Task: give the experimental result for TbPo (Fm-3m, NaCl type, 298 K).
Answer: unit cell a = 6.254 Å

Task: give the experimental result for AlEr (AlEr type).
Answer: unit cell a = 5.57 Å, b = 5.8 Å, c = 11.27 Å